Values from experiment

As measured, ZnTe (at 5000 nm, 300 K) is found to have a refractive index of 2.6.